Measured properties

Experiments find that Ta (polycrystal, 293 K) has a longitudinal speed of sound of 4.1 km/s.
Experiment gives Nb (cryogenic temperature, along [110]) a longitudinal speed of sound of 5 km/s.
Experiments find that Al (macroscopically isotropic) has a longitudinal speed of sound of 6.568 km/s.
Experiments find that PbGeO3 (along X) has a longitudinal speed of sound of 3.25 km/s.
Experiments find that InSb has a longitudinal speed of sound of 3.7 km/s.
Experiments find that Cu (plate (bulk) velocity) has a longitudinal speed of sound of 4.6 km/s.
Experiments find that Ni (polycrystal, 293 K) has a longitudinal speed of sound of 5.63 km/s.
Experiments find that SrF2 (Fm-3m, fluorite) has a longitudinal speed of sound of 5.435 km/s.
Experiments find that LiF (Fm-3m, rock salt, adiabatic, Hill average from single-crystal constants, 298 K) has a longitudinal speed of sound of 7.154 km/s.
Experiments find that InSb (F-43m, zincblende, along [110]) has a longitudinal speed of sound of 3.76 km/s.
Experiments find that Co2SiO4 (olivine, Hill average of single-crystal constants, 298 K) has a longitudinal speed of sound of 7.004 km/s.
Experiments find that CaGeO3 (P-1, wollastonite) has a longitudinal speed of sound of 6.01 km/s.